Measured properties

compound & method & formation enthalpy [kcal/mol] \\
\hline
S (β, 298 K) & experiment & 0.082 \\
NbAl3 (298 K) & experiment & -28.4 \\
LiHS (298 K) & experiment & -60.1 \\
KBrO3 & experiment & -84.06 \\
Ni3Si2 (298 K) & experiment & -55.5 \\
Na2C2 & experiment & 4.1 \\
Mg(OH)2 (precipitated solid, 291 K) & experiment & -218.7 \\
Zn(OH)2 (amorphous, 298 K) & experiment & -150.5 \\
Al(NO3)3(H2O)6 (298 K) & experiment & -680.89 \\
BeF2 & experiment & -240 \\
CoSi2 (Fm-3m, CaF2 type, 298 K) & experiment & -23.6 \\
BrO2 (solid, 298 K) & experiment & 11.6 \\
K2Ca23Si12O48 (298 K) & experiment & -6494.1 \\
FeAl2SiO5(OH)2 (chloritoid) & experiment & -762.7 \\
H3BO3 & experiment & -260.9 \\
PbO (298 K) & experiment & -50.3 \\
ScCl3 (298 K) & experiment & -221 \\
Co(OH)2 (pink, precipitated, 298.15 K) & experiment & -129 \\
NH4HSO4 (291 K) & experiment & -244.64 \\
CuSO4(NH3) (298 K) & experiment & -218 \\
Ca3N2 (298 K) & experiment & -105 \\
CdCl2(H2O)2.5 (298 K) & experiment & -269.97 \\
NbC (cubic face-centered) & experiment & -33.7 \\
K4Mo(CN)8(H2O)2 & experiment & -246.6 \\
TaOCl2 (298 K) & experiment & -188 \\
AuIn2 (298.15 K) & experiment & -18 \\
Na5P3O10(H2O)6 (298 K) & experiment & -1485.7 \\
ZnSO4(H2O)7 (goslarite, 298 K) & experiment & -735.6 \\
LuI3 (hexagonal) & experiment & -133.2 \\
FeMoO4 (298 K) & experiment & -257 \\
LaNi4Mn (298 K) & experiment & -32 \\
Ca2Al2SiO7 (gehlenite, 298 K) & experiment & -945.55 \\